Reported measurements

formula, source, static permittivity
"BaTiO3 (P4mm, tetragonal, constant stress, [111]-poled engineered domains, 10 um domain size, along [111])", measured, 2239
"Al2O3 (ceramic, at 1 kHz, 99.5% pure)", measured, 9.8
AlN (zero frequency), measured, 9.1
"RbBr (Fm-3m, NaCl structure, 200 K)", measured, 4.73
"Ba3CoTa2O9 (ceramic, perovskite, microwave, 7 GHz)", measured, 25
"SiC (F-43m, β, sphalerite)", measured, 10
"PbS (galena, from infrared measurement, 77 K)", measured, 190
"SiO2 (amorphous, fused silica, at 1 MHz to 1 GHz)", measured, 3.8
"GaN (hexagonal, along c)", measured, 10.4
"PbZr0.52Ti0.48O3 (film, approximate, aerosol-deposited on Cu, annealed at 500 C in vacuum)", measured, 400
"BeO (ceramic, at 10 GHz, density 2.85 g/cm3)", measured, 6.7
"Al2O3 (sapphire, microwave substrate)", measured, 9.4